Reported measurements

- NdCrO3 (Pnma, for Nd, 4.2 K): ordered moment (experimental) 1.3 μB